- Y3Al5O12 (Ia-3d, garnet): thermal conductivity (lab-measured) 10 W/(m K)
- C (film, diamond, through-thickness, 16 um thick CVD film, 298 K): thermal conductivity (lab-measured) 26 W/(m K)
- Si3N4 (ceramic, 1273 K): thermal conductivity (lab-measured) 6.3 W/(m K)
- P (cubic): thermal conductivity (lab-measured) 0.25 W/(m K)
- Rb (Im-3m, bcc, 293 K): thermal conductivity (lab-measured) 60 W/(m K)
- Mg0.78Fe0.22SiO3 (bronzite (orthopyroxene)): thermal conductivity (lab-measured) 4.2 W/(m K)
- Au (electronic part, phonon-limited, high-temperature value above Debye temperature): thermal conductivity (lab-measured) 310 W/(m K)
- Ni (600 K): thermal conductivity (lab-measured) 66 W/(m K)
- Na0.02Sn0.98Se (polycrystal, p-type, perpendicular to pressing direction, sample density 5.62 g/cm3, 798 K): thermal conductivity (lab-measured) 0.4 W/(m K)
- Os (298 K): thermal conductivity (lab-measured) 88 W/(m K)
- NbC0.710 (293 K): thermal conductivity (lab-measured) 9 W/(m K)
- Sr5(PO4)3F: thermal conductivity (lab-measured) 2 W/(m K)
- Al2O3 (sapphire, along c, 1273 K): thermal conductivity (lab-measured) 7 W/(m K)
- Au (300 K): thermal conductivity (lab-measured) 318 W/(m K)
- Mo (wire annealed at 900 C, 273 K): thermal conductivity (lab-measured) 144 W/(m K)
- MgO (ceramic, sintered, 0% porosity, 2000 K): thermal conductivity (lab-measured) 9 W/(m K)